Measurements on C (diamond, 298 K) yield a Young's modulus of 1028.4 GPa.
Measurements on Y yield a Young's modulus of 64.7 GPa.
By experiment, one obtains for Si (lightly doped, along [111], 300 K) a Young's modulus of 190 GPa.
Measurements on Ni (Fm-3m, fcc) yield a Young's modulus of 205.94 GPa.